| compound | Néel temperature [K], experimental |
|---|---|
| Zn0.950Li0.025Fe2.025O4 | 26 |
| LaMn3Cr4O12 (AA'3B4O12 ordered perovskite, A'-site Mn3+ sublattice) | 50 |
| YbMnO3 | 80 |
| Ru(NH3)5Cl3 | 0.53 |
| YBa2Cu2.8Co0.2O6.48 (powder, second, lower transition: Cu1 chain-site ordering, approximate) | 75 |
| CoO (bulk) | 289 |
| Tm (upper limit of longitudinal-wave order) | 56 |
| LaTiO3 (Pnma, powder, GdFeO3 type, canted antiferromagnet, onset of net ferromagnetic ordering) | 150 |
| TbPO4 | 2.3 |
| ErBa2Cu3O7 (ordering of rare-earth moments) | 0.6 |
| MnS2 | 48 |
| Ca4Mn3O10 | 125 |
| TbPt2Si2 (P4/nmm, CaBe2Ge2 type) | 6.5 |
| VCl2 (P-3m1, CdI2 type, 120 degree spiral order) | 36 |
| Dy (P63/mmc, hcp) | 178 |
| K2MnF4 | 42 |